Measured properties

Fe3Si (DO3) was studied experimentally, and its Curie temperature equals 823 K.